[measured] Pt (273 K): resistivity = 9.62 μΩ cm